Measured properties

Ir (fcc, heat of sublimation) | experimental | cohesive energy 160 kcal/mol
Mg (heat of sublimation at room temperature, 298 K) | experimental | cohesive energy 36.3 kcal/mol
Nb (enthalpy of atomisation at 0 K, 0 K) | experimental | cohesive energy 172.76 kcal/mol
LiI (Fm-3m, rock-salt) | experimental | cohesive energy 128.5 kcal/mol